Values from experiment

According to lab measurements, NaN3 (298 K) has a formation enthalpy of 5.19 kcal/mol.
In the laboratory, PrTl3 (Pm-3m, AuCu3 type, 298 K) shows a formation enthalpy of -43.77 kcal/mol.
According to lab measurements, Sb2O3 (298.16 K) has a formation enthalpy of -166.5 kcal/mol.
According to lab measurements, (NaPO3)3 (298 K) has a formation enthalpy of -873 kcal/mol.